Values from experiment

- Mo (Im-3m, bcc): Young's modulus (measured) 315 GPa
- Be40Ti50Zr10 (amorphous, 298 K): Young's modulus (measured) 105 GPa
- ZnO (polycrystal, 298 K): Young's modulus (measured) 123.5 GPa
- Pt (polycrystal, wire, 0.329 mm2 section, no current, 298 K): Young's modulus (measured) 167.89 GPa
- Si3N4 (amorphous, film, thin film, varies with deposition process): Young's modulus (measured) 146 GPa
- Mo: Young's modulus (measured) 329.5 GPa
- SiC (ceramic, pressureless sintered): Young's modulus (measured) 402 GPa
- Ta: Young's modulus (measured) 186.16 GPa
- Al2O3 (fibre): Young's modulus (measured) 379 GPa
- Gd10(SiO4)6O3 (P63/m, oxyapatite): Young's modulus (measured) 155.4 GPa
- SiC (ceramic, sintered, average of commercial grades): Young's modulus (measured) 427 GPa
- Al2O3 (ceramic, 99.9% pure, fine-grained): Young's modulus (measured) 400 GPa